Laboratory data

Experiment gives Al (298 K) a resistivity of 2.76 μΩ cm.
Experiments find that LaNiO3 (film, approximate; (100)-oriented sputtered film, 200 nm thick, annealed in O2 at 600 C) has a resistivity of 500 μΩ cm.
Experiments find that Na0.02Pb0.98 (323 K) has a resistivity of 32.1 μΩ cm.
Experiments find that Ta (Im-3m, body-centered cubic, 1773 K) has a resistivity of 71 μΩ cm.
Experiments find that LaTiO3 (Pnma, ceramic, sintered, oxygen excess about 0.05, 290 K) has a resistivity of 800 μΩ cm.
Experiments find that Ag0.983Pt0.017 (nominal composition, converted from wt%) has a resistivity of 3.5 μΩ cm.
Experiments find that Fe0.717Al0.283 (bcc, 16 wt% Al, 298 K) has a resistivity of 150 μΩ cm.
Experiment gives ZrC (fcc) a resistivity of 42 μΩ cm.
Experiments find that TiN0.83 (300 K) has a resistivity of 78 μΩ cm.
Experiment gives Ti8O15 (electrical conductivity, 298 K) a resistivity of 40000 μΩ cm.
Experiment gives Sn (listed as dc conductivity, 298 K) a resistivity of 11.5 μΩ cm.
Experiments find that Mg (99% purity) has a resistivity of 4.45 μΩ cm.
Experiments find that Sc (273 K) has a resistivity of 58.8 μΩ cm.
Experiment gives Fe0.667Co0.333 (303 K) a resistivity of 10.37 μΩ cm.
Experiment gives Ag0.930Pt0.070 (polycrystal, annealed) a resistivity of 6 μΩ cm.
Experiment gives Cu (Fm-3m, fcc, 298 K) a resistivity of 1.69 μΩ cm.